{"formula": "MnS2 (cubic, 298 K)", "source": "measured", "formation enthalpy [kJ/mol]": -245}
{"formula": "LaH2.8", "source": "measured", "formation enthalpy [kJ/mol]": -234.8}
{"formula": "TiO2", "source": "measured", "formation enthalpy [kJ/mol]": -911.2}
{"formula": "Pb2SnSb2S6 (orthorhombic, 298 K)", "source": "measured", "formation enthalpy [kJ/mol]": -600.5}